Zn (polycrystal, commercial purity) by measurement -> Vickers hardness 35 kgf/mm²
Ir0.1Pt0.9 (annealed, nominal composition) by measurement -> Vickers hardness 120 kgf/mm²